composition	unit cell (lab-measured)
Np2C3 (I-43d, Pu2C3 type)	a = 8.1 Å
CuZn (β', cP2)	a = 2.96 Å
PrH2 (Fm-3m, fluorite type)	a = 5.52 Å
Nd2Si2O7 (orthorhombic P212121)	a = 5.39 Å, b = 12.95 Å, c = 8.72 Å
LaP (Fm-3m, NaCl type)	a = 6.03 Å
Zr4Al3 (Zr4Al3 type)	a = 5.43 Å, c = 5.39 Å
SnS2 (hexagonal)	a = 3.65 Å, c = 5.9 Å
CoSe2 (Pa-3)	a = 5.86 Å
BaZn5 (orthorhombic Amam)	a = 5.32 Å, b = 8.44 Å, c = 10.78 Å
CuAlO2 (R-3m, CsCl2I type)	a = 2.87 Å, c = 16.98 Å
(NH4)3NbOF6 (powder, cubic)	a = 9.31 Å
VCl3 (hexagonal, 298 K)	a = 6.04 Å, c = 17.45 Å
Na2Ca(Al2Si4O12)2(H2O)16 (Fd-3m, faujasite)	a = 24.65 Å
NaNH2 (orthorhombic)	a = 8.93 Å, b = 10.43 Å, c = 8.06 Å
Bi2S3 (bismuthinite, stibnite type)	a = 11.15 Å, b = 11.3 Å, c = 3.98 Å
AgAlSe2 (I-42d, chalcopyrite, 298 K)	a = 5.96 Å, c = 10.76 Å
Ni2TiAl (Fm-3m, L2_1 (Heusler))	a = 5.85 Å
Mg2P4O12(H2O)8	a = 8.74 Å, b = 7.14 Å, c = 7.1 Å
Th3Sb4 (I-43d, Th3P4 type (D7_3))	a = 9.37 Å
CaMnO3 (GdFeO3 type, Pnma setting)	a = 5.28 Å, b = 7.45 Å, c = 5.28 Å
BaAl2Si3O10(H2O)4 (edingtonite)	a = 9.55 Å, b = 9.66 Å, c = 6.52 Å
NaNiSO4F(H2O)2 (monoclinic)	a = 5.7 Å, b = 7.28 Å, c = 7.16 Å
Rh17S15 (Pm-3m, miassite)	a = 9.91 Å
AgInSe2 (I-42d, chalcopyrite, 298 K)	a = 6.1 Å, c = 11.69 Å
LaSr2Mn2O7 (I4/mmm)	a = 3.87 Å
Ti2Ni (Fd-3m, powder, E9_3)	a = 11.32 Å
CuAg7HgPb7Sb24S48 (andreadiniite)	a = 19.09 Å
CeCo4B (P6/mmm, CeCo4B type)	a = 5 Å, c = 6.9 Å
Ba3NNa5 (293 K)	a = 11.9 Å, b = 7.06 Å, c = 17.8 Å
NbS2Cl2 (NbS2Cl2 type, monoclinic, C2/m cell)	a = 6.3 Å
K2FeF5 (K2FeF5 type)	a = 20.39 Å, b = 12.84 Å, c = 7.4 Å
Cr3Rh (Pm-3n, A15)	a = 4.67 Å